Experimental results

formula & method & refractive index \\
\hline
FeOOH (at 589 nm, γ, lepidocrocite, least principal value) & experiment & 1.94 \\
As2Se3 (at 100000 nm, along a) & experiment & 4.4 \\
ZnTe (at 1240 nm, 298 K) & experiment & 2.76 \\
GaAs (at 5000 nm) & experiment & 3.301 \\
CaMnMg2Fe2(PO4)4(OH)2(H2O)8 (at 589 nm, jahnsite, greatest principal value) & experiment & 1.67 \\
NaCa2Mg4AlSi6Al2O22(OH)2 (at 589 nm, hastingsite, middle principal value) & experiment & 1.63 \\
CaCO3 (R-3c, at 198 nm, calcite, relative to air, along c) & experiment & 1.578 \\
PbF2 (at 300 nm, cubic) & experiment & 1.9366 \\
CaCO3 (R-3c, at 706.5 nm, calcite, in the basal plane) & experiment & 1.6521 \\
Si (at 2153 nm, 299 K) & experiment & 3.448 \\
Li2SO4(H2O) (at 589 nm, monoclinic, middle principal value) & experiment & 1.4765 \\
InSb (near band-gap wavelength) & experiment & 4 \\
MgO (infrared) & experiment & 1.68 \\
Ca5(PO4)3F (P63/m, apatite, in the basal plane) & experiment & 1.634 \\
MgAlBO4 (at 589 nm, sinhalite, mean of the principal indices) & experiment & 1.69 \\
Mg5(BO3)O(OH)5(H2O)2 (C2/m, at 589 nm, wightmanite, least principal value) & experiment & 1.585 \\
GaAs (at 37100 nm, at reststrahlen extinction peak, approximate) & experiment & 6.6 \\
La(NO3)3(H2O)6 (at 589 nm, least principal value) & experiment & 1.449 \\
Zn3(PO4)2(H2O)4 (at 589 nm, triclinic, middle principal value) & experiment & 1.625 \\
MnO(OH) (at 589 nm, middle principal value) & experiment & 2.25 \\
CaSi6Al2O16(H2O)5 (at 589 nm, heulandite, least principal value) & experiment & 1.497 \\
CdSe (at 1600 nm, in the basal plane, 298 K) & experiment & 2.4818 \\
KAlSi3O8 (at 589 nm, sanidine, least principal value) & experiment & 1.5203 \\
Be (film, at 578 nm, evaporated film, possibly containing oxide or nitride) & experiment & 2.64 \\
CaSO4(H2O)2 (at 671 nm, gypsum, least principal value, 378 K) & experiment & 1.5154 \\
K3Na(UO2)(CO3)3(H2O) (at 589 nm, grimselite, in the basal plane) & experiment & 1.601 \\
CaHPO4(H2O)2 (at 589 nm, middle principal value) & experiment & 1.5457 \\
LiNdP4O12 & experiment & 1.58 \\
Si (n_infinity, electronic long-wavelength limit) & experiment & 3.415 \\
C (amorphous, at 532 nm, amorphous carbon) & experiment & 2.3263 \\
BaTiO3 (at 546 nm, tetragonal, in the basal plane, 298 K) & experiment & 2.437 \\
KH2PO4 (I-42d, at 1014 nm, tetragonal, in the basal plane) & experiment & 1.4953 \\